SrPdGe3 has no bandgap: it is a metal.

PdSc has no bandgap: it is a metal.

What is the bandgap of Pd5B2? It has none, as it is a metal.

How wide is the bandgap in PdS? It's around 1.6 eV.